{"formula": "KH2PO4 (213 K)", "source": "experimental", "piezoelectric coefficient e36 [C/m²]": 0.25}